AlPO4 (berlinite) | measured | elastic constant C12 7.2 GPa
KH2AsO4 (tetragonal) | measured | elastic constant C12 0.77 GPa